[measured] ZnO (at 400 nm, in the basal plane): refractive index = 2.22